When In0.07Ga0.93As (film, strained GaInAs layer on GaAs, with GaAs, GaAs's edge is higher) is measured, the size of the conduction band offset is 0.055 eV.
When SiC (4H, with SiO2, SiO2's edge is higher) is measured, the size of the conduction band offset is 2.7 eV.
Researchers measured SiO2 (amorphous, film, oxide thicker than 4.0 nm, approximate value, with Si) and found that its size of the conduction band offset is 3 eV.
Researchers measured SiO2 (amorphous, film, (001) face, face is that of the Si substrate, with Si) and found that its size of the conduction band offset is 3.1 eV.
When InP (with In0.53Ga0.47As, InP's edge is higher) is measured, the size of the conduction band offset is 0.24 eV.
Researchers measured Cu2S (approximate, single crystal CdS, with CdS, Cu2S's edge is higher) and found that its size of the conduction band offset is 0.35 eV.
When CuInSe2 (amorphous Si on fractured CuInSe2, with Si) is measured, the size of the conduction band offset is 0.21 eV.
Researchers measured InN (on n-type GaN, with GaN) and found that its size of the conduction band offset is 1.7 eV.
When Ga2O3 (C2/m, (-201) face, β, ZrO2 by ALD, with ZrO2) is measured, the size of the conduction band offset is 1.2 eV.
Researchers measured SiO2 (amorphous, film, with GaN) and found that its size of the conduction band offset is 3.6 eV.
Researchers measured Al2O3 ((0001) face, on GaN (0001), with GaN, Al2O3's edge is higher) and found that its size of the conduction band offset is 2.2 eV.
Researchers measured Ga2O3 (HfSiO4 by ALD, with HfSiO4, HfSiO4's edge is higher) and found that its size of the conduction band offset is 2.4 eV.